KBr (polycrystal, 298 K) | lab-measured | shear modulus 7.8 GPa
Co (averaged experimental value referred to 0 K, 0 K) | lab-measured | shear modulus 77.47 GPa
Mg1.74Fe0.26SiO4 (wadsleyite (β)) | lab-measured | shear modulus 108 GPa
Au (wire, 78 K) | lab-measured | shear modulus 27.4 GPa
Se (P3121, polycrystal, trigonal gray) | lab-measured | shear modulus 6.6 GPa
ZrH1.66 (face-centred cubic) | lab-measured | shear modulus 50 GPa
AgBr (Fm-3m, rock salt, Hill average of measured single-crystal constants, 300 K) | lab-measured | shear modulus 8.78 GPa
MgSiO3 (ilmenite, Voigt-Reuss-Hill average, 298 K) | lab-measured | shear modulus 132 GPa